Al2O3 (R-3c, at 500 nm, sapphire, in the basal plane, 298 K) was studied experimentally, and its refractive index equals 1.8.

As measured, ZrO2 (film, at 632.8 nm, sol-gel film on Si, annealed at 750 C) is found to have a refractive index of 1.9.